Values from experiment

Li4SiS4 (monoclinic) by measurement -> unit cell a = 6.893 Å, b = 7.768 Å, c = 6.124 Å
SiO2 (high-temperature quartz, hexagonal cell with doubled c axis) by measurement -> unit cell a = 4.989 Å, c = 10.89 Å
Nd2Zr2O7 (Fd-3m, pyrochlore) by measurement -> unit cell a = 10.648 Å
Ag2Se (hi-naumannite, cubic, 443 K) by measurement -> unit cell a = 4.993 Å